{"formula": "Cu0.581Ni0.419 (composition converted from weight %, 273.15 K)", "source": "experimental", "thermal conductivity [W/(m K)]": 22}
{"formula": "Pd (473 K)", "source": "experimental", "thermal conductivity [W/(m K)]": 76}
{"formula": "Ni0.78Cr0.22 (composition read as wt%, 673 K)", "source": "experimental", "thermal conductivity [W/(m K)]": 19}
{"formula": "KGd(WO4)2 (monoclinic, along [001], 300 K)", "source": "experimental", "thermal conductivity [W/(m K)]": 3.4}
{"formula": "Mg2SiO4 (Cr-doped laser crystal)", "source": "experimental", "thermal conductivity [W/(m K)]": 5}
{"formula": "K8Ga8Sn38 (Pm-3n, clathrate-I, 298 K)", "source": "experimental", "thermal conductivity [W/(m K)]": 2}
{"formula": "Si (600 K)", "source": "experimental", "thermal conductivity [W/(m K)]": 62}
{"formula": "Bi (undoped, along c, 300 K)", "source": "experimental", "thermal conductivity [W/(m K)]": 6}